InSb (300 K) | experimental | static permittivity 16.8
NaCl (100 Hz to 10 GHz, 298 K) | experimental | static permittivity 5.9
ZnO (longitudinal-mode transducer) | experimental | static permittivity 8.8
Y2O3 (at 0.5 to 1.5 MHz, 293 K) | experimental | static permittivity 14
PbSe (from infrared, 298 K) | experimental | static permittivity 280
LaAlO3 (pseudo-cubic, at 15 GHz, pseudo-cubic axes, along [100], 298 K) | experimental | static permittivity 24
Si (high resistivity, at 1 MHz) | experimental | static permittivity 11.9
RbCl (Fm-3m, NaCl type) | experimental | static permittivity 5.2
PbSe (low frequency, 300 K) | experimental | static permittivity 206
Li0.484Co0.032Fe2.484O4 (ceramic, spinel, at 15 MHz, sintered at 850 C) | experimental | static permittivity 13.8
TiO2 (P42/mnm, rutile, at 10 kHz to 1 MHz, in the basal plane, 300 K) | experimental | static permittivity 86
SiO2 (quartz, at 1 kHz, 298 K) | experimental | static permittivity 4.5
KCl | experimental | static permittivity 4.84
LiNbO3 (unclamped, congruent, 1.5 mol% ZrO2, along c, 298 K) | experimental | static permittivity 33.3
Al(OH)3 (alpha trihydrate) | experimental | static permittivity 8.7
Ca5Ta4TiO17 (ceramic, at 4.2 GHz) | experimental | static permittivity 40.1
RbBr | experimental | static permittivity 4.87
Si3N4 (ceramic, commercial sintered substrate) | experimental | static permittivity 9
Al2O3 (sapphire, at 9.7 GHz, along c) | experimental | static permittivity 11.478
Li0.484Co0.032Fe2.484O4 (ceramic, spinel, at 15 MHz, sintered at 900 C) | experimental | static permittivity 13.8
CdTe (cubic, constant stress, 77 K) | experimental | static permittivity 9.65
BN (hexagonal, in the basal plane, 300 K) | experimental | static permittivity 6.85
Bi0.73Ba0.27Fe0.69Zn0.02Ti0.29O3 (ceramic, perovskite, Mn-doped, poled, constant stress, 298 K) | experimental | static permittivity 570
Bi2Te3 (Sb2Te3 type, from two-oscillator fit, in the basal plane, 298 K) | experimental | static permittivity 360